Reported measurements

## BN (h-BN, approximate)
Measured results
band gap: 5.9 eV

## Bi2Se3 (direct)
Measured results
band gap: 0.3 eV

## Cs3Bi (film, approximate value)
Measured results
band gap: 0.7 eV

## AgI (P63mc, wurtzite)
Measured results
band gap: 3.0 eV